Values from experiment

- ZrO2: linear thermal expansion coefficient (experimental) 9.7 10⁻⁶/K
- AlN (ceramic, 273 to 723 K): linear thermal expansion coefficient (experimental) 5.1 10⁻⁶/K
- HfN (cubic): linear thermal expansion coefficient (experimental) 6.5 10⁻⁶/K
- Ta (100 K): linear thermal expansion coefficient (experimental) 5 10⁻⁶/K
- Al2O3 (sapphire): linear thermal expansion coefficient (experimental) 7.9 10⁻⁶/K
- BeO (mean from room temperature to an upper limit between 1205 and 1580 C): linear thermal expansion coefficient (experimental) 9 10⁻⁶/K
- Ag (commercially pure): linear thermal expansion coefficient (experimental) 19 10⁻⁶/K
- SiO2 (amorphous, fused silica glass): linear thermal expansion coefficient (experimental) 0.54 10⁻⁶/K
- Co (273 to 373 K): linear thermal expansion coefficient (experimental) 14 10⁻⁶/K
- Al2O3 (density 3.80 g/cm3): linear thermal expansion coefficient (experimental) 9 10⁻⁶/K
- NaF (293 K): linear thermal expansion coefficient (experimental) 32 10⁻⁶/K
- Zr (298 K): linear thermal expansion coefficient (experimental) 6.2 10⁻⁶/K